Mg3Al2Si3O12 (Ia-3d, pyrope, normal-incidence specular reflectance, 300 K) by measurement -> band gap 8.7 eV
GaP0.2As0.8 (polycrystal, 1e+17 carriers per cm³, direct, electroreflectance, 300 K) by measurement -> band gap 1.67 eV